Measured properties

[measured] CoIn3 (P-4n2, CoGa3 type, shortest, for Co-In): bond length = 2.6 Å
[measured] In2Te5 (monoclinic, average In-Te bond length, for In-Te): bond length = 2.8 Å
[measured] PaOBr3 (C2, to Br(3), for Pa-Br): bond length = 2.8 Å
[measured] Gd3Al5O12 (Ia-3d, garnet, shorter of the two dodecahedral-site bond lengths, for Gd-O): bond length = 2.4 Å
[measured] LiAlSiO4 (P6422, β-eucryptite, average, for Li-O): bond length = 2 Å
[measured] Cs2Re3Br11 (shorter metal-metal bond in Re3 cluster, for Re-Re): bond length = 2.4 Å
[measured] CsPd2F5 (Imma, orthorhombic, octahedral Pd site, equatorial, for Pd-F): bond length = 2.2 Å
[measured] MnCl2 (R-3m, CdCl2 type, for Mn-Cl): bond length = 2.5 Å
[measured] V3O5 (P2/c, low-temperature monoclinic, V(11)-O(31), for V-O, 298 K): bond length = 2 Å
[measured] SeCl3AlCl4 (short bond, one of three, for Se-Cl): bond length = 2.1 Å
[measured] Yb2Si2O7 (C2/m, monoclinic, C2/m, average over 6-coordinate Yb site, for Yb-O): bond length = 2.2 Å
[measured] Cs2Mo6Cl8Br6 (terminal Br, for Mo-Br): bond length = 2.6 Å
[measured] BaLiF3 (perovskite, for Li-F): bond length = 2 Å
[measured] In2Mo6Te6 (hexagonal chain compound, mean of shortest intracluster distances, spread 0.06 A, for Mo-Mo): bond length = 2.7 Å
[measured] Rb2PdCl4 (P4/mmm, tetragonal, for Pd-Cl): bond length = 2.3 Å
[measured] BeO (4-coordinated, for Be-O): bond length = 1.6 Å
[measured] Ca5(PO4)3F (apatite, mean over PO4 tetrahedron, for P-O): bond length = 1.5 Å
[measured] SrSe (Fm-3m, rock-salt, for Sr-Se): bond length = 3.1 Å
[measured] Ag6Mo10O33 (P-1, shortest of the Ag-O distances, for Ag-O): bond length = 2.3 Å
[measured] Co2Ge4Tb3 (C2/m, for Co-Ge): bond length = 2.4 Å
[measured] CuHfSi2 (P4/nmm, AsCuSiZr type, for Cu-Si): bond length = 2.5 Å
[measured] Mg2SiO4 (Pnma, forsterite (olivine), mean octahedral M-O distance, for Mg-O): bond length = 2.1 Å
[measured] OsTe2 (for Os-Te): bond length = 2.6 Å
[measured] BaZrF6 (α, bridging F, longer, for Zr-F): bond length = 2.3 Å